Laboratory data

- CaSO4(H2O)2 (at 486 nm, gypsum, greatest principal value, 378 K): refractive index (experimental) 1.533
- NH4Gd(SO4)2 (at 589 nm, least principal value): refractive index (experimental) 1.604
- Fe1.2Mg0.8SiO4 (at 589 nm, greatest principal value): refractive index (experimental) 1.792
- Na2Ni(SO4)2(H2O)4 (at 589 nm, nickelblödite, greatest principal value): refractive index (experimental) 1.52
- Al2SiO4F2 (at 589 nm, topaz, F end member, middle principal value): refractive index (experimental) 1.609
- TbCl3(H2O)6 (at 589.3 nm, monoclinic, greatest principal value): refractive index (experimental) 1.584
- Ca3Al2(SiO4)3 (Ia-3d, at 589 nm, garnet (grossular), pure synthetic): refractive index (experimental) 1.734
- Ge (approximate, between 1 and 10 um): refractive index (experimental) 4
- PbAl3(PO4)2(OH)5(H2O) (at 589 nm, plumbogummite, in the basal plane): refractive index (experimental) 1.653
- BiVO4 (at 589 nm, pucherite, greatest principal value): refractive index (experimental) 2.51
- Al(UO2)3(PO4)2O(OH)(H2O)7 (P21/c, at 589 nm, upalite, middle principal value): refractive index (experimental) 1.666
- Ca4Al6O12SO4 (Pcc2, at 589 nm, ye'elimite, optically isotropic): refractive index (experimental) 1.569